## CsClO4 (Pnma, at 589 nm, H0_2, greatest principal value)
Experimental results
refractive index: 1.4804